Laboratory data

compound, source, Néel temperature [K]
TbAsO4 (zircon type (orthorhombic below Jahn-Teller transition)), measured, 1.5
"Nd (P63/mmc, α, double hexagonal close-packed, ordering of hexagonal-site layers)", measured, 19.5
CeRhIn5, measured, 3.5
CeSb, measured, 16